Laboratory data

- NbCl4 (short metal-metal pair distance in paired chain, for Nb-Nb): bond length (experimental) 3.06 Å
- V2O5 (two equal bonds to O shared by three V, for V-O): bond length (experimental) 1.88 Å